Y4S3(Si2O7)
Band gap: 3.6 eV

CsCdYSe3
Band gap: 2.54 eV